Measured properties

As measured, SnMo5O8 is found to have a unit cell of a = 7.533 Å, b = 9.268 Å, c = 9.97 Å. As measured, Y2WO6 (monoclinic, Nd2WO6 type, high-temperature form stabilised by about 5 mol% ThO2) is found to have a unit cell of a = 16.51 Å, b = 11.03 Å, c = 5.361 Å. CaNaBeSi2O6F (leucophanite) was studied experimentally, and its unit cell equals a = 7.401 Å, b = 7.412 Å, c = 9.99 Å. V (polycrystal, 99.74% V, 0.1% O, 0.01% H, 293 K) was studied experimentally, and its unit cell equals a = 3.031 Å. As measured, Si (298 K) is found to have a unit cell of a = 5.43 Å. Cr2Si2Te6 (hexagonal) was studied experimentally, and its unit cell equals a = 6.758 Å. As measured, Fe2O3 (maghemite) is found to have a unit cell of a = 8.34 Å, c = 24.96 Å. Ba6NiMn4O15 (R32) was studied experimentally, and its unit cell equals a = 10.044 Å, c = 12.924 Å. MnGd3GaS7 (P63) was studied experimentally, and its unit cell equals a = 9.7 Å, c = 6.07 Å. LaGaO3 (perovskite, cubic or pseudocubic cell) was studied experimentally, and its unit cell equals a = 3.875 Å. As measured, Eu0.45Pr0.45Ca0.1Ba2Cu3O6.8 (powder, 293 K) is found to have a unit cell of a = 3.858 Å, b = 3.897 Å, c = 11.724 Å. HgO (montroydite) was studied experimentally, and its unit cell equals a = 6.613 Å, b = 5.521 Å, c = 3.522 Å. As measured, Mg1.1Fe1.8V0.1O4 (Fd-3m, spinel, quenched from 850 C) is found to have a unit cell of a = 8.386 Å. As measured, Co (fcc, bulk) is found to have a unit cell of a = 3.545 Å. As measured, CoAl (Pm-3m, β, B2, CsCl type, phase in Co-Al-W alloys) is found to have a unit cell of a = 2.88 Å. Si (boron-doped, 2.6e19 cm-3) was studied experimentally, and its unit cell equals a = 5.428 Å. As measured, FeS (P-62c, NiAs superlattice, stoichiometric, 12-molecule hexagonal supercell) is found to have a unit cell of a = 5.968 Å, c = 11.74 Å. HgPdF6 (powder) was studied experimentally, and its unit cell equals a = 5 Å, c = 14.2 Å. Cu2Mo6Cl14 (Pn-3) was studied experimentally, and its unit cell equals a = 12.77 Å. NaTaO3 (powder, orthorhombic, Pcmn setting) was studied experimentally, and its unit cell equals a = 5.513 Å, b = 7.751 Å, c = 5.494 Å. LaMnO3 (O'-type orthorhombic perovskite) was studied experimentally, and its unit cell equals a = 5.54 Å, b = 5.75 Å, c = 7.7 Å. As measured, Sn2S3 (film, orthorhombic) is found to have a unit cell of a = 8.824 Å, b = 13.98 Å, c = 3.735 Å. HCl(H2O)2 (monoclinic) was studied experimentally, and its unit cell equals a = 3.99 Å, b = 12.06 Å, c = 6.7 Å. YBa2(Cu0.94Ni0.06)3O6 (tetragonal, oxygen content nominal, d about 1) was studied experimentally, and its unit cell equals a = 3.879 Å, c = 11.745 Å. As measured, Rb2Pt(CN)4(FHF)0.29(H2O)1.67 (preliminary) is found to have a unit cell of c = 5.78 Å. As measured, Ce2Mg3Zn3 (cubic) is found to have a unit cell of a = 7.064 Å. BaFe12O19 was studied experimentally, and its unit cell equals a = 5.88 Å, c = 23.2 Å. Th (Im-3m, β, bcc, above 1360 C) was studied experimentally, and its unit cell equals a = 4.11 Å. As measured, LiKZnS2 (tetragonal) is found to have a unit cell of a = 3.998 Å, c = 13.262 Å. PuF4 (ZrF4 type) was studied experimentally, and its unit cell equals a = 12.59 Å, b = 10.55 Å, c = 8.26 Å. As measured, Fe0.2Co0.8 (fcc, 298 K) is found to have a unit cell of a = 3.55 Å. As measured, (CoCl)LaNb2O7 (powder, tetragonal, 298 K) is found to have a unit cell of a = 3.908 Å, c = 11.63 Å.